Experimental results

compound, source, spin-orbit splitting of the valence band [eV]
"ZnSiAs2 (I-42d, chalcopyrite, from observed transition splittings, crystal field separated)", experimental, 0.28
CdTe (approximate), experimental, 0.93
ZnTe (300 K), experimental, 0.93
Ge (83 K), experimental, 0.29
Mg2Sn, experimental, 0.48
InAs, experimental, 0.37
"ZnS (F-43m, zinc blende)", experimental, 0.072
"CuGaSe2 (derived from A, B, C exciton energies)", experimental, 0.23
AlSb (298 K), experimental, 0.67
InP (300 K), experimental, 0.11
"GaAs (F-43m, sphalerite)", experimental, 0.35
"InP (cubic, 4.2 K)", experimental, 0.11
"AgInSe2 (I-42d, chalcopyrite, from measured transition energies via quasicubic model, 300 K)", experimental, 0.3